Experimental results

compound, source, saturation moment per atom [μB]
FeV2O4 (spinel), experimental, 0.151
Fe0.77Co0.23Si, experimental, 0.09
ZrZn2, experimental, 0.05
"Li0.5FeGa1.5O4 (quenched from 900 °C, 78 K)", experimental, 0.2
"CoCr0.475Ga0.525 (quenched, 0 K)", experimental, 0.65
"Gd3Fe5O12 (Ia-3d, garnet, saturation moment at 0 K, 0 K)", experimental, 0.8
"MgFe2O4 (Fd-3m, polycrystal, spinel, quenched from 900 C)", experimental, 0.257
"YCo12B6 (at 2 T, 4 K)", experimental, 0.342
"CrO2 (extrapolated to 0 K, 0 K)", experimental, 0.677
"Co (hcp, 4.2 K)", experimental, 1.7
"Ni50Mn20Co5Ga25 (martensite, at 9 T, nominal composition, 10 K)", experimental, 0.865
"Ni0.302Zn0.698Fe1.51Al0.49O4 (Fd-3m, ceramic, spinel, from magnetisation near 5 kOe)", experimental, 0.114
"MnCo2O4 (spinel, approximate, 0 K)", experimental, 0.014
"NiCr2O4 (spinel, 4 K)", experimental, 0.0471
"TbFe11Ti (I4/mmm, ThMn12 type, 293 K)", experimental, 0.815
"Er2Fe17C2.5 (P63/mmc, Th2Ni17 type, C content approximate, 4.2 K)", experimental, 0.833
"Gd0.25Co0.75 (amorphous, 0 K)", experimental, 0.6
Ba3Cu2Fe24O41 (Z-type hexaferrite), experimental, 0.389
"SmFe4Co6SiC0.5 (I41/amd, powder, BaCd11 type, 4.2 K)", experimental, 0.844
Ni, experimental, 0.62
"CdCr2S4 (Fd-3m, spinel)", experimental, 0.843
"Co2VO4 (Fd-3m, spinel)", experimental, 0.243
Y3Fe27.4V1.6 (4.2 K), experimental, 1.55
"CuFe2O4 (spinel, slow-cooled)", experimental, 0.186